composition & method & hole mobility [m²/(V s)] \\
\hline
Ge (photoexcited holes under room-temperature background radiation, Cu-doped, donors 1.7e13, acceptors 2.2e15 cm-3, Hall, 8 K) & experiment & 15.5 \\
Ge (diamond cubic, 298 K) & experiment & 0.19 \\
InAs (300 K) & experiment & 0.02 \\
InSb (pure, 300 K) & experiment & 0.125 \\
GaAs & experiment & 0.044 \\
SiC (F-43m, β, zincblende, highest value, Hall, 300 K) & experiment & 0.002 \\
GaSb (zincblende, 298 K) & experiment & 0.14 \\
SiC (300 K) & experiment & 0.005 \\